{"formula": "HgCr2Se4 (dilute 111In(111Cd) probe at B-site (Cr site), 90/180 degree geometry, for Cd, 77 K)", "source": "experimental", "hyperfine field [T]": 23}
{"formula": "Y1.5Gd1.5Al0.6Cr0.6Fe3.8O12 (Ia-3d, powder, garnet, tetrahedral (d) site, for Fe, 298 K)", "source": "experimental", "hyperfine field [T]": 34}
{"formula": "Y2Co7B3 (Co 2c site, for Co, 4.2 K)", "source": "experimental", "hyperfine field [T]": 16}
{"formula": "Yb2Ti2O7 (Fd-3m, pyrochlore, at 170Yb nucleus, no long-range magnetic order, for Yb, 0.036 K)", "source": "experimental", "hyperfine field [T]": 115}
{"formula": "Fe3O4 (Fd-3m, powder, magnetite, spinel, octahedral B site, Fe2+ and Fe3+; steam generator corrosion product, sample L754, for Fe)", "source": "experimental", "hyperfine field [T]": 46}
{"formula": "Gd2Co7B3 (Co 6i2 site, first of two signals, for Co, 4.2 K)", "source": "experimental", "hyperfine field [T]": 1.1}
{"formula": "RbFeF3 (powder, tetragonal distorted perovskite, antiferromagnetic state, for Fe, 88 K)", "source": "experimental", "hyperfine field [T]": 15}
{"formula": "Tm3Fe5O12 (amorphous, film, octahedral a site, sputtered, broad field distribution, for Fe)", "source": "experimental", "hyperfine field [T]": 46}
{"formula": "FeO(OH) (akaganéite, second of three sextets, for Fe, 4.2 K)", "source": "experimental", "hyperfine field [T]": 48}
{"formula": "Fe2.1Mn0.9Al (Fm-3m, L21, Fe X-sublattice, high-field sextet; sample also contains fct phase, for Fe, 80 K)", "source": "experimental", "hyperfine field [T]": 29}
{"formula": "Fe3P (powder, tetragonal, FeII site, ball-milled multiphase powder, for Fe)", "source": "experimental", "hyperfine field [T]": 16}
{"formula": "Fe2O3 (powder, ε, orthorhombic, Fe4 site, for Fe, 298 K)", "source": "experimental", "hyperfine field [T]": 26}
{"formula": "FeF2 (P42/mnm, rutile, extrapolated to 0 K from 45 K, for Fe, 0 K)", "source": "experimental", "hyperfine field [T]": 34}
{"formula": "EuSe (NNSS spin structure, for Eu)", "source": "experimental", "hyperfine field [T]": 29}
{"formula": "La0.75Ca0.25Mn0.98Fe0.02O3 (for Fe, 4.2 K)", "source": "experimental", "hyperfine field [T]": 53}
{"formula": "FePO4 (Cmcm, powder, ε, orthorhombic CrVO4 type, for Fe, 4.2 K)", "source": "experimental", "hyperfine field [T]": 52}